Measured properties

| compound | magnetic order, measured |
|---|---|
| NaCrS2 (rhombohedral, probably spiral spin structure) | antiferromagnetic |
| ErFe4B (P6/mmm, polycrystal, CeCo4B type) | ferrimagnetic |
| GdTiO3 (perovskite, at low temperature; ferromagnetic below Curie temperature) | ferrimagnetic |
| Pb2CoWO6 | antiferromagnetic |